FeF3 (298 K) by measurement -> standard entropy 98.4 J/(mol K)